compound	unit cell (measured)
(MgO)(Al2O3)1.06 (Fd-3m, ceramic, spinel, undoped)	a = 8.08 Å
PrCo2B2 (I4/mmm, polycrystal, body-centred tetragonal)	a = 3.6 Å, c = 9.95 Å
Cs2NaTmCl6 (Fm-3m, cubic elpasolite, 300 K)	a = 10.69 Å
UOS (tP6)	a = 3.84 Å
La5Mg0.5Ti3.5O15 (P-3m1, 5H)	a = 5.56 Å, c = 10.99 Å
Li3In2(PO4)3 (β, monoclinic high-temperature modification)	c = 12.27 Å
Ti2InN (hexagonal)	a = 3.07 Å, c = 13.97 Å
Ba3Zn0.9Co0.1NbTaO9 (ceramic, perovskite, hexagonal cell)	a = 5.78 Å, c = 7.09 Å
Ta0.05V0.95S2 (P-3m1, powder, 1T)	a = 3.28 Å, c = 5.69 Å
Sr10F2(PO4)6 (apatite)	a = 9.72 Å, c = 7.27 Å
La6.16Sr1.84Cu7.66O20 (P4/mbm)	a = 10.75 Å, c = 3.86 Å
BeO (P63mc, room temperature or extrapolated to static limit)	a = 2.68 Å, c = 4.35 Å
PuAs (Fm-3m, NaCl type)	a = 5.86 Å
O (γ-O, low-temperature phase, stable above 43.6 K)	a = 6.83 Å
Na17Ca3MgTi4(Si2O7)2(PO4)6O3F5 (polyphite)	a = 5.41 Å, b = 7.08 Å, c = 26.56 Å
KFeO2 (cubic, high-cristobalite related)	a = 7.96 Å